What is the band gap of BaFe4Sb12? It has none, as it is a metal. It takes 1.95 eV to lift an electron across the band gap of Cu2BaSnS4.